{"formula": "SbNbO4 (at 589 nm, stibiocolumbite, least principal value)", "source": "measured", "refractive index": 2.42}
{"formula": "PbTe (film, in the infrared)", "source": "measured", "refractive index": 5.1}
{"formula": "Al2O3 (at 589 nm, corundum, sapphire, least principal value)", "source": "measured", "refractive index": 1.76}
{"formula": "PbCl2 (at 589 nm, middle principal value)", "source": "measured", "refractive index": 2.217}
{"formula": "Ba(UO2)2(PO4)2(H2O)6 (at 589 nm, uranocircite, along c)", "source": "measured", "refractive index": 1.607}
{"formula": "Mg0.74Fe0.26SiO3 (at 589 nm, orthopyroxene (hypersthene), greatest principal value)", "source": "measured", "refractive index": 1.705}
{"formula": "BaTiO3 (at 589.3 nm, above the Curie point, 433 K)", "source": "measured", "refractive index": 2.398}
{"formula": "Rb4Th(NCS)8(H2O)2 (at 589 nm, middle principal value)", "source": "measured", "refractive index": 1.685}